Laboratory data

Measurements on Ni0.568Co0.432 (for Ni, 1436 to 1683 K) yield an activation energy of diffusion of 267 kJ/mol.